{"formula": "PdS (tetragonal)", "source": "measured", "unit cell": "a = 6.443 Å, c = 6.623 Å"}
{"formula": "InMg3 (hR16, composition In21Mg79)", "source": "measured", "unit cell": "a = 6.323 Å, c = 31.06 Å"}
{"formula": "CdNaPO4", "source": "measured", "unit cell": "a = 5.226 Å, c = 6.549 Å"}
{"formula": "LaSc3(BO3)4 (γ)", "source": "measured", "unit cell": "a = 7.74 Å, b = 9.864 Å, c = 12.066 Å"}
{"formula": "BaFe12O19", "source": "measured", "unit cell": "a = 5.889 Å, c = 23.182 Å"}
{"formula": "KAg4I5 (P4132)", "source": "measured", "unit cell": "a = 11.158 Å"}
{"formula": "Sr2UO5", "source": "measured", "unit cell": "a = 8.112 Å, b = 5.656 Å, c = 11.92 Å"}
{"formula": "ThB12 (Fm-3m, powder, UB12 type, prepared at 65 kbar)", "source": "measured", "unit cell": "a = 7.612 Å"}
{"formula": "CaCd (bcc)", "source": "measured", "unit cell": "a = 3.83 Å"}
{"formula": "Cu2CdSn3S8 (tetragonal)", "source": "measured", "unit cell": "a = 7.383 Å, c = 10.415 Å"}
{"formula": "LiCu3O3 (P4/mmm)", "source": "measured", "unit cell": "a = 2.81 Å, c = 8.889 Å"}
{"formula": "Nb0.255Zr0.744 (Im-3m, β (bcc))", "source": "measured", "unit cell": "a = 3.515 Å"}
{"formula": "Re2Zr (P63/mmc, MgZn2 type (C14))", "source": "measured", "unit cell": "a = 5.25 Å, c = 8.58 Å"}
{"formula": "Gd2Co14B (P42/mnm, tetragonal, 298 K)", "source": "measured", "unit cell": "a = 8.61 Å"}
{"formula": "Na3Hg2 (tetragonal)", "source": "measured", "unit cell": "a = 8.52 Å, c = 7.8 Å"}
{"formula": "NiAl (Pm-3m, B2)", "source": "measured", "unit cell": "a = 2.882 Å"}
{"formula": "KBrO3 (R3m, KBrO3 type)", "source": "measured", "unit cell": "a = 6.015 Å, c = 8.142 Å"}
{"formula": "ThNH (fcc, approximate composition)", "source": "measured", "unit cell": "a = 5.6 Å"}
{"formula": "Al70Ni15Co15 (decagonal quasicrystal, quasilattice constant in the quasiperiodic plane, five-dimensional description)", "source": "measured", "unit cell": "a = 3.794 Å"}
{"formula": "OsTe2 (Pa-3, C2 (pyrite type))", "source": "measured", "unit cell": "a = 6.37 Å"}
{"formula": "BaZrO3 (cubic)", "source": "measured", "unit cell": "a = 4.192 Å"}
{"formula": "MnO2 (I4/m, α)", "source": "measured", "unit cell": "a = 9.784 Å"}
{"formula": "ZrCr2 (P63/mmc, C14, unbaked)", "source": "measured", "unit cell": "c = 8.252 Å"}
{"formula": "Rb2KTbF7 (cubic, (NH4)3ZrF7 type)", "source": "measured", "unit cell": "a = 9.274 Å"}
{"formula": "Ce (fcc)", "source": "measured", "unit cell": "a = 5.14 Å"}
{"formula": "Fe3Se4 (powder, monoclinic, pseudo NiAs type, 372 K)", "source": "measured", "unit cell": "a = 6.208 Å, b = 3.541 Å, c = 11.281 Å"}
{"formula": "S (β, monoclinic, 376 K)", "source": "measured", "unit cell": "a = 10.92 Å, b = 10.98 Å, c = 11.04 Å"}
{"formula": "ZnInF5(H2O)7 (triclinic)", "source": "measured", "unit cell": "a = 6.638 Å, b = 11.812 Å, c = 9.039 Å"}
{"formula": "NbN0.92 (Fm-3m, δ, NaCl type)", "source": "measured", "unit cell": "a = 4.388 Å"}
{"formula": "As4S3 (dimorphite II (beta))", "source": "measured", "unit cell": "a = 11.21 Å, b = 9.9 Å, c = 6.58 Å"}
{"formula": "Li3TaO4 (powder, pseudo-tetragonal cell)", "source": "measured", "unit cell": "a = 6.01 Å, c = 16.67 Å"}
{"formula": "GdB6 (cubic)", "source": "measured", "unit cell": "a = 4.111 Å"}